Measured properties

[experimental] BaHAsO4(H2O) (at 589 nm, orthorhombic): refractive index = 1.635
[experimental] Al2SiO5 (P-1, at 589 nm, kyanite, 0.003 Fe per formula unit, greatest principal value): refractive index = 1.7296
[experimental] Ba2Na4CeFeNb2Si8O28(H2O)5 (P63/mcm, at 589 nm, ilimaussite, in the basal plane): refractive index = 1.689
[experimental] Sb2S3 (at 671 nm, optically isotropic pigment particles): refractive index = 2.65